Reported measurements

As measured, Si (maximum, for Ni) is found to have a solid solubility of 7e+17 per cm³.
As measured, SiC (maximum, for N) is found to have a solid solubility of 8e+20 per cm³.
Ge (maximum, for Ni) was studied experimentally, and its solid solubility equals 8e+15 per cm³.
Si (maximum, for Al, 1373 K) was studied experimentally, and its solid solubility equals 2e+19 per cm³.
Si (maximum, for Ga, 1373 to 1573 K) was studied experimentally, and its solid solubility equals 4e+19 per cm³.
As measured, GaAs (approximate, for Er) is found to have a solid solubility of 3e+17 per cm³.
Ge (maximum, for Al) was studied experimentally, and its solid solubility equals 4.1e+20 per cm³.
Si (maximum, for P, 1473 K) was studied experimentally, and its solid solubility equals 1.2e+21 per cm³.
Ge (maximum, for Au, 1131 K) was studied experimentally, and its solid solubility equals 1.5e+17 per cm³.
Si (maximum, for B, 1673 K) was studied experimentally, and its solid solubility equals 6e+20 per cm³.
SiC (maximum, doped during sublimation growth, for Y) was studied experimentally, and its solid solubility equals 2e+16 per cm³.
Si (doped with 2e19 cm-3 As, for Mn, 1127 K) was studied experimentally, and its solid solubility equals 2e+13 per cm³.
As measured, Si (maximum, for As, 1423 K) is found to have a solid solubility of 1.8e+21 per cm³.